Measured properties

RbTiOPO4 (effective coefficient r_e1, not a single tensor component) | measured | Pockels coefficient 30.2 pm/V
LiNbO3 (R3c, at 633 nm, r33, unclamped, near-stoichiometric) | measured | Pockels coefficient 38 pm/V